Experimental results

When Al2TiO5 (tielite (pseudobrookite type), bulk ceramic, not lattice expansion, 297 to 1273 K) is measured, the linear thermal expansion coefficient is -2 10⁻⁶/K.